{"formula": "Bi2Sr2CaCu2O8 (film, zero resistance, annealed at 860 C in oxygen)", "source": "measured", "superconducting temperature [K]": 82}
{"formula": "YBa2Cu4O8 (approximate value)", "source": "measured", "superconducting temperature [K]": 74}
{"formula": "MgB2 (zero applied field)", "source": "measured", "superconducting temperature [K]": 39}
{"formula": "Tl2Ba2Ca2Cu3O10 (polycrystal, Tl 2-2-2-3, zero resistance)", "source": "measured", "superconducting temperature [K]": 126}
{"formula": "GaSr2Y0.7Ca0.3Cu2O7 (Ima2, powder, annealed in high-pressure oxygen, nominal composition, small superconducting fraction)", "source": "measured", "superconducting temperature [K]": 73}
{"formula": "Ge10Lu5Rh4 (tP38 (Co4Sc5Si10 type))", "source": "measured", "superconducting temperature [K]": 2.79}
{"formula": "KHgC8 (stage-2 graphite intercalation compound, approximate value)", "source": "measured", "superconducting temperature [K]": 2}
{"formula": "Mo6Se8Tl (Mo6PbS8 type)", "source": "measured", "superconducting temperature [K]": 12.2}
{"formula": "CePt3Si (P4mm, tetragonal P4mm, CePt3B type, approximate, bulk superconductivity)", "source": "measured", "superconducting temperature [K]": 0.45}
{"formula": "Sc0.21Zr0.21Nb0.21Rh0.185Pd0.185 (Pm-3m, CsCl type)", "source": "measured", "superconducting temperature [K]": 7.5}
{"formula": "Bi2Sr2CaCu2O8 (over-doped)", "source": "measured", "superconducting temperature [K]": 80}
{"formula": "W3Re (Pm-3n, A15)", "source": "measured", "superconducting temperature [K]": 11.4}
{"formula": "RuSr2GdCu2O8 (polycrystal, onset, at resistivity maximum)", "source": "measured", "superconducting temperature [K]": 51}
{"formula": "Bi2Sr2CaCu2O8 (Bi-2212, optimally doped)", "source": "measured", "superconducting temperature [K]": 91}
{"formula": "CMo0.75Ta0.25", "source": "measured", "superconducting temperature [K]": 8.5}
{"formula": "YPd2Pb (Fm-3m, BiF3 type)", "source": "measured", "superconducting temperature [K]": 4.05}
{"formula": "Ba0.63K0.37Fe2As2", "source": "measured", "superconducting temperature [K]": 39}
{"formula": "YBa2Cu3O6.93 (ceramic, annealed 800 C in N2, then reoxygenated)", "source": "measured", "superconducting temperature [K]": 91}
{"formula": "Al (transition midpoint, zero field, EPT-76 scale)", "source": "measured", "superconducting temperature [K]": 1.1796}
{"formula": "Tl2Ba2Ca2Cu3O10 (Tl-2223, maximum for class)", "source": "measured", "superconducting temperature [K]": 122}
{"formula": "TlBa2Ca2Cu3O9 (1223, Meissner onset)", "source": "measured", "superconducting temperature [K]": 110}
{"formula": "TiO (Fm-3m, NaCl type, 15% vacancies)", "source": "measured", "superconducting temperature [K]": 2}
{"formula": "V0.76Si0.24 (Pm-3n, Cr3Si type, maximum within homogeneity range)", "source": "measured", "superconducting temperature [K]": 17.2}
{"formula": "Nb20Mo30Ru30Rh10Pd10 (P63/mmc, hcp-related, multisite)", "source": "measured", "superconducting temperature [K]": 6.1}
{"formula": "C8RbHg", "source": "measured", "superconducting temperature [K]": 1.44}
{"formula": "Re2B (hexagonal)", "source": "measured", "superconducting temperature [K]": 2.8}
{"formula": "K0.75Ca0.25BiO3 (cubic perovskite, approximate value)", "source": "measured", "superconducting temperature [K]": 9}
{"formula": "PdSb2 (Pa-3, pyrite type)", "source": "measured", "superconducting temperature [K]": 1.25}
{"formula": "Ti0.975V0.025 (polycrystal, α (hcp), equilibrium α-phase, annealed 2 h at 650 °C)", "source": "measured", "superconducting temperature [K]": 1.4}
{"formula": "RhTe2 (Pa-3, pyrite type, low-temperature modification)", "source": "measured", "superconducting temperature [K]": 1.51}
{"formula": "HfV2 (Fd-3m, C15, MgCu2 type Laves)", "source": "measured", "superconducting temperature [K]": 9.4}
{"formula": "Tl2Ba2CuO6 (orthorhombic Tl-2201)", "source": "measured", "superconducting temperature [K]": 93}